Researchers measured AlB12 and found that its melting point is 2070 °C.

When Ne (solid) is measured, the melting point is -248 °C.

Researchers measured Co3Si (incongruent (peritectic)) and found that its melting point is 1210 °C.

Researchers measured CaF2 (fluorite, onset of crystallisation on cooling) and found that its melting point is 1390 °C.